Measured properties

Q: What diffusion prefactor D0 has been measured for Fe (polycrystal, γ, for U, 1223 to 1348 K)?
A: 7e-05 cm²/s.

Q: What diffusion prefactor D0 has been measured for Ge (Fd-3m, diamond cubic, for Ge)?
A: 25 cm²/s.

Task: give the experimental result for V (chemical diffusion, combined data, for O, 333 to 2098 K).
Answer: diffusion prefactor D0 0.0246 cm²/s

Q: What diffusion prefactor D0 has been measured for Ti (for Mn, 1173 to 1873 K)?
A: 0.0061 cm²/s.

Q: What diffusion prefactor D0 has been measured for Ti (polycrystal, β, first of two Arrhenius terms, for Cr, 1223 to 1873 K)?
A: 0.005 cm²/s.

Task: give the experimental result for Mg (for Sb, along c, 781 to 896 K).
Answer: diffusion prefactor D0 2.6 cm²/s

Task: give the experimental result for Si (slow diffusion from Fe layer, Fe above solubility limit, precipitates present, for Fe).
Answer: diffusion prefactor D0 0.003 cm²/s

Q: What diffusion prefactor D0 has been measured for Fe (Im-3m, α, triply zone-refined iron; break in slope at 50 °C, for H)?
A: 0.0023 cm²/s.

Q: What diffusion prefactor D0 has been measured for W (disks of randomly oriented crystals, 99.99% purity, for C, 1773 to 2073 K)?
A: 0.00345 cm²/s.

Q: What diffusion prefactor D0 has been measured for Cr0.236Ni0.764 (polycrystal, for Cr, 1223 to 1473 K)?
A: 6.1 cm²/s.

Task: give the experimental result for Ni0.9686Mo0.0314 (for Co, 1323 to 1523 K).
Answer: diffusion prefactor D0 0.078 cm²/s

Task: give the experimental result for Be (polycrystal, for Nb, 1318 to 1513 K).
Answer: diffusion prefactor D0 20000 cm²/s

Task: give the experimental result for Co (for C, 1223 to 1323 K).
Answer: diffusion prefactor D0 0.53 cm²/s

Q: What diffusion prefactor D0 has been measured for Cr0.218Fe0.168Ni0.614 (polycrystal, for Cr, 1298 to 1548 K)?
A: 2.18 cm²/s.

Q: What diffusion prefactor D0 has been measured for SiO2 (amorphous, ion implanted, first of two entries, for As)?
A: 67.25 cm²/s.

Q: What diffusion prefactor D0 has been measured for RbBr (vacancies plus vacancy pairs, for Br, 873 to 948 K)?
A: 32 cm²/s.